Band gap
- MgSe: 4.05 eV
- Na₄MgGe₂Se₆: 2.53 eV
- Mg₂GeSe₄: 2.02 eV
- MgYb₂S₄: 2.5 eV